Values from experiment

When Ce is measured, the heat of fusion is 1.24 kcal/mol. Researchers measured HgCl2 and found that its heat of fusion is 4.15 kcal/mol. Researchers measured Ta and found that its heat of fusion is 8.74 kcal/mol. Researchers measured Rb (I) and found that its heat of fusion is 0.52 kcal/mol. Researchers measured HgI2 and found that its heat of fusion is 4.46 kcal/mol. Researchers measured AsF3 and found that its heat of fusion is 2.48 kcal/mol. When BeO is measured, the heat of fusion is 17 kcal/mol. Researchers measured Ni2Si and found that its heat of fusion is 12 kcal/mol. Researchers measured Ti and found that its heat of fusion is 3.3 kcal/mol. When Cs (Im-3m, bcc) is measured, the heat of fusion is 0.506 kcal/mol. Researchers measured Cu (A1) and found that its heat of fusion is 3.1 kcal/mol. When PbO (powder, yellow) is measured, the heat of fusion is 6.57 kcal/mol. When SnI4 is measured, the heat of fusion is 4.53 kcal/mol. Researchers measured BiCl3 and found that its heat of fusion is 5.7 kcal/mol. When Bi is measured, the heat of fusion is 2.63 kcal/mol. Researchers measured FeSi and found that its heat of fusion is 16.8 kcal/mol.